Laboratory data

| formula | Curie temperature [K], lab-measured |
|---|---|
| LaFe11.2Co0.7Si1.1 | 274 |
| Ni3Mn (Pm-3m, L1_2) | 750 |
| CrTe2 (P-3m1, 1T, bulk, approximate value) | 310 |
| Y3Co11B4 | 353 |
| Er0.9Tb0.1 (transition to conical structure, on warming; thermal hysteresis) | 40 |
| Pr0.8Ho0.2Ni | 18.7 |
| Sr2MnReO6 (perovskite, ferrimagnetic) | 115 |
| Tb (P63/mmc, hcp, helical antiferromagnetic to ferromagnetic transition) | 220 |
| ZrZn2 | 28.5 |
| Gd (I) | 291.8 |
| NdMn2Ge1.6Si0.4 (approximate; antiferromagnetic to canted ferromagnetic Mn order on cooling) | 330 |
| CdCr2Se4 | 129 |
| Pr2Fe14B | 570 |
| Fe2MnSi (Fm-3m, L2_1 Heusler, approximate; further transition to phase with antiferromagnetic components near 60 K) | 230 |
| TbNiAl2 (Cmcm, polycrystal, MgCuAl2 type, lower transition, ferro- or ferrimagnetic-like, below antiferromagnetic phase) | 11.7 |
| Fe20Ni60B20 (amorphous, melt-spun ribbon, nominal composition) | 445.7 |
| CoPt (bulk) | 840 |
| PrCo2B2 (I4/mmm, polycrystal, body-centred tetragonal, at 0.1 T) | 18 |
| CeAuGe (P63mc, NdPdSb type) | 10.9 |
| CoFeF5(H2O)2 (inverse weberite, ferrimagnetic ordering, printed as TN) | 34.5 |
| Y2Ni6.7 | 58 |
| MnBi (P63/mmc, NiAs type, low-temperature phase, first-order transition, 15 K hysteresis) | 628 |
| Pr1.105Fe4B4 | 7.5 |
| Co0.9724Rh0.0276 (Fm-3m, fcc) | 1344 |